Experimental results

formula, source, cohesive energy [eV per atom]
Bi, experimental, 2.1
In (heat of atomization), experimental, 2.5
Tb (hexagonal), experimental, 4
V2O3 (heat of atomization of crystalline solid), experimental, 6.2
I (0 K), experimental, 1.1
Si (0 K), experimental, 4.6
CuInTe2, experimental, 2.8
SnS2, experimental, 3.5
Os (298 K), experimental, 8.1
"Xe (fcc, low temperature)", experimental, 0.17
WCl3, experimental, 4.1
Sb2Te3, experimental, 2.5
Si (heat of sublimation), experimental, 4.7
"CoO (tetragonal, 0 K)", experimental, 4.7
"Tl (sublimation enthalpy at 298 K, 298 K)", experimental, 1.9
"ZrO2 (monoclinic, 0 K)", experimental, 7.6
"InAs (F-43m, zincblende)", experimental, 3.1
Ga2O3, experimental, 4.6
NaCl, experimental, 3.2
"Kr (solid, heat of sublimation)", experimental, 0.11
Rh, experimental, 5.6
"CrN (Fm-3m, rock-salt)", experimental, 5.2
O2 (solid), experimental, 2.6
"Ge (Fd-3m, diamond type)", experimental, 3.9